compound	static permittivity (lab-measured)
AlN (ceramic, approximate)	8.9
Al2O3 (ceramic, at 1 MHz, 99.5% Al2O3)	9.9
CaSnO3 (ceramic, at 1 MHz, 293 K)	14
ZnO (in the basal plane)	8.2
HgO (yellow, at 100 kHz, 298 K)	9.4
K0.5Na0.5NbO3 (ceramic, hot-pressed)	496
ZnO (clamped; hexagonal, class 6mm, in the basal plane)	8.55
Al2O3 (at 1 MHz, approximate value, 298 K)	10
BaTiO3 (tetragonal 4mm, in the basal plane, 303 K)	4300
Ba2NaNb5O15 (constant strain, along a)	215
AgInSe2 (in the basal plane, 300 K)	11.94
Na0.5K0.5NbO3 (poled, along polarisation (0° cut))	306